Q: What unit cell has been measured for Co2Si (C37)?
A: a = 4.92 Å, b = 3.73 Å, c = 7.1 Å.

Task: give the experimental result for La0.7Sr0.3MnO3 (film, pseudocubic, out-of-plane, 600 A film strained on (100) LaAlO3).
Answer: unit cell c = 3.94 Å

Q: What unit cell has been measured for BaSnO3 (cubic)?
A: a = 4.11 Å.

Task: give the experimental result for Li2In2GeS6 (monoclinic).
Answer: unit cell a = 12.16 Å, b = 7.08 Å, c = 12.13 Å

Q: What unit cell has been measured for Te2(SO4)O3?
A: a = 4.68 Å, b = 8.91 Å, c = 6.88 Å.

Q: What unit cell has been measured for Mg17Al12?
A: a = 10.54 Å.

Q: What unit cell has been measured for Cu2CdSiS4 (orthorhombic, low-temperature modification)?
A: c = 6.25 Å.

Q: What unit cell has been measured for CdS (F-43m, zinc blende, 300 K)?
A: a = 5.83 Å.

Q: What unit cell has been measured for KFeSi2O6 (Fe-leucite, tetragonal, 298 K)?
A: a = 13.21 Å, c = 13.97 Å.

Task: give the experimental result for ZrB12 (Fm-3m, D2f).
Answer: unit cell a = 7.42 Å

Task: give the experimental result for Gd (293 K).
Answer: unit cell a = 3.64 Å, c = 5.78 Å

Q: What unit cell has been measured for AgGaGe2Se6 (orthorhombic)?
A: a = 12.49 Å, b = 23.9 Å, c = 7.15 Å.

Task: give the experimental result for Tl2MnF5(H2O).
Answer: unit cell a = 9.69 Å, b = 8 Å, c = 8.34 Å

Task: give the experimental result for K2SO4 (β).
Answer: unit cell a = 5.7 Å, b = 10.1 Å, c = 7.5 Å

Task: give the experimental result for NiS (millerite).
Answer: unit cell a = 9.62 Å, c = 3.15 Å

Q: What unit cell has been measured for Sn (β, tetragonal)?
A: a = 5.83 Å, c = 3.18 Å.

Q: What unit cell has been measured for TiC?
A: a = 4.33 Å.

Q: What unit cell has been measured for Ag6Mg3Sn (Fm-3m, L2_1)?
A: a = 6.6 Å.

Task: give the experimental result for TbCo4B4 (P42/nmc, 298 K).
Answer: unit cell a = 5.04 Å, c = 7.03 Å

Q: What unit cell has been measured for MnNaPO4 (olivine type, Pnam setting)?
A: a = 10.52 Å, b = 4.99 Å, c = 6.31 Å.

Q: What unit cell has been measured for FeMn2O4 (distorted spinel)?
A: a = 8.31 Å, c = 8.85 Å.

Task: give the experimental result for Nb3Au (Pm-3n, A15).
Answer: unit cell a = 5.2 Å

Q: What unit cell has been measured for CaTl3 (cP4)?
A: a = 4.8 Å.

Task: give the experimental result for GaSe (P63mc, δ).
Answer: unit cell a = 3.75 Å, c = 31.99 Å

Task: give the experimental result for GdAl2 (Fd-3m, Cu2Mg type).
Answer: unit cell a = 7.9 Å

Task: give the experimental result for Tl2Ba2Ca3Cu4O12 (I4/mmm, O12+delta).
Answer: unit cell c = 41.99 Å

Task: give the experimental result for Sb2Te3.
Answer: unit cell a = 4.26 Å, c = 30.46 Å

Q: What unit cell has been measured for CoSO4 (orthorhombic)?
A: b = 6.72 Å.

Q: What unit cell has been measured for CuMg2 (oF48)?
A: a = 9.07 Å.

Q: What unit cell has been measured for CrNbO4 (P42/mnm, C4 (rutile) type)?
A: a = 4.65 Å, c = 3.02 Å.

Task: give the experimental result for CoAsS (cobaltite, pseudocubic cell, 298 K).
Answer: unit cell a = 5.57 Å

Task: give the experimental result for PrN.
Answer: unit cell a = 5.17 Å